When ZnO (P63mc, at 589 nm, zincite) is measured, the refractive index is 2.013. Researchers measured SiO0.32N1.26 (amorphous, film) and found that its refractive index is 1.88. Researchers measured AlN (extrapolated to infinite wavelength) and found that its refractive index is 2.043. Researchers measured TlBr (infrared optical material) and found that its refractive index is 2.5.